Values from experiment

By experiment, one obtains for CrSi2 (298 K) a formation enthalpy of -23 kcal/mol.

By experiment, one obtains for NbBr5 (orthorhombic, 298 K) a formation enthalpy of -131.53 kcal/mol.

By experiment, one obtains for Zn(NO3)2(H2O)4 (298.15 K) a formation enthalpy of -406.1 kcal/mol.

By experiment, one obtains for Ga2O3 a formation enthalpy of -256 kcal/mol.

Measurements on AlF3 yield a formation enthalpy of -360.5 kcal/mol.

By experiment, one obtains for Gd(IO3)3 (298 K) a formation enthalpy of -327 kcal/mol.

Measurements on U3Ge5 (298 K) yield a formation enthalpy of -57.3 kcal/mol.

By experiment, one obtains for Hg9K (298 K) a formation enthalpy of -33 kcal/mol.